{"formula": "KICl2 (127I, relative to I-, for I)", "source": "measured", "isomer shift [mm/s]": -0.74}